Cu2MnAl (Fm-3m, L2_1, K1, unstrained) by measurement -> magnetic anisotropy constant -0.00011 MJ/m³
Co (P63/mmc, hcp, bulk) by measurement -> magnetic anisotropy constant 0.4 MJ/m³
Mn0.891Fe2.093O4 (290 K) by measurement -> magnetic anisotropy constant -0.00168 MJ/m³
Co (hcp, approximate, uniaxial) by measurement -> magnetic anisotropy constant 0.5 MJ/m³
Sm3Fe5O12 (garnet, 80 K) by measurement -> magnetic anisotropy constant -0.12 MJ/m³
Mn1.02Fe1.98O4 (88 K) by measurement -> magnetic anisotropy constant -0.02 MJ/m³
NiFe2O4 (bulk sample, 90 K) by measurement -> magnetic anisotropy constant -0.0106 MJ/m³
Ni0.737Mn0.263 (K1, 298 K) by measurement -> magnetic anisotropy constant 0.0033 MJ/m³
Co (P63/mmc, hcp, uniaxial Ku1, 298 K) by measurement -> magnetic anisotropy constant 0.412 MJ/m³
Fe2O3 (γ) by measurement -> magnetic anisotropy constant -0.00464 MJ/m³
Co (hexagonal, K1, 298 K) by measurement -> magnetic anisotropy constant 0.41 MJ/m³
Fe0.875Ga0.125 by measurement -> magnetic anisotropy constant 0.055 MJ/m³
Mn0.747Co0.245Fe1.99O4 (K1, 290 K) by measurement -> magnetic anisotropy constant 0.0171 MJ/m³
Fe3O4 (magnetite, K1, synthetic crystal, at 8923 MHz) by measurement -> magnetic anisotropy constant -0.0112 MJ/m³
CoFe2O4 (spinel, 473 K) by measurement -> magnetic anisotropy constant 0.0066 MJ/m³
Fe3O4 (Fd-3m, spinel, K1, 298 K) by measurement -> magnetic anisotropy constant -0.014 MJ/m³
Ga0.757Fe2.224O4 (K1, 290 K) by measurement -> magnetic anisotropy constant -0.00369 MJ/m³